Experimental results

NdFe10Mo2 (I4/mmm, ThMn12 type) by measurement -> Curie temperature 400 K
Ni55.8Fe12.0Mn6.9Ga25.3 (Fm-3m, polycrystal, L2_1 austenite, austenite, at 5 mT, spark plasma sintered, minor gamma phase) by measurement -> Curie temperature 295 K
Nd2Fe16CoN2.9 (R-3m, powder, Th2Zn17 type) by measurement -> Curie temperature 773 K
Y6Fe23 by measurement -> Curie temperature 471 K
MnAs (first-order transition with pronounced hysteresis) by measurement -> Curie temperature 313 K
Ni by measurement -> Curie temperature 617 K
La0.67Ba0.33Mn0.95Ti0.05O3 (film, epitaxial on SrTiO3(001)) by measurement -> Curie temperature 234 K
EuO (powder, conductive, off-stoichiometric or doped sample) by measurement -> Curie temperature 129 K
EuCr0.5Ta0.5O3 (perovskite) by measurement -> Curie temperature 26 K
Ni2MnSb (Fm-3m, L2_1) by measurement -> Curie temperature 334 K
UCuP2 (tetragonal) by measurement -> Curie temperature 76 K
Tb (ferro- or ferrimagnetic to antiferromagnetic on heating) by measurement -> Curie temperature 220 K
CrBr3 by measurement -> Curie temperature 35 K
La0.813K0.160Mn0.987O3 by measurement -> Curie temperature 338 K
U3Bi4 by measurement -> Curie temperature 112 K
MnFe2O3F (Fd-3m, spinel) by measurement -> Curie temperature 692 K
Ni0.719Cu0.281 by measurement -> Curie temperature 325 K
CoRhFeO4 (Fd-3m, spinel) by measurement -> Curie temperature 350 K
Tb3Fe5O12 (Ia-3d, garnet) by measurement -> Curie temperature 568 K
La0.67Sr0.33MnO3 (film, epitaxial on (001) LSAT or (110) NdGaO3, 0.25% strain) by measurement -> Curie temperature 340 K